Experiments find that NbN (Fm-3m, rock salt) has a density of 8470 kg/m³. Experiment gives Al2O3 (whisker) a density of 3960 kg/m³. Experiments find that Ni (100 K) has a density of 8950 kg/m³. Experiments find that Mn (bcc) has a density of 7470 kg/m³. Experiments find that Y (α, 297 K) has a density of 4470 kg/m³. Experiments find that CaMg(CO3)2 (dolomite, mineral cement in sandstone) has a density of 2860 kg/m³. Experiment gives FeO (cubic, 298 K) a density of 5700 kg/m³. Experiment gives Zn (273 K) a density of 7180 kg/m³. Experiments find that Al55Li35.8Cu9.2 (icosahedral quasicrystal) has a density of 2460 kg/m³. Experiment gives Sm2Zr2O7 (Fd-3m) a density of 6490 kg/m³. Experiment gives Hf (1000 K) a density of 13100 kg/m³. Experiment gives Po (most common modification) a density of 9320 kg/m³. Experiment gives Ho (1000 K) a density of 8600 kg/m³. Experiment gives NH4NO3 (IV (orthorhombic)) a density of 1700 kg/m³. Experiments find that Ne (solid, solid at melting point) has a density of 1440 kg/m³. Experiments find that Si (n-type, 300 K) has a density of 2330 kg/m³.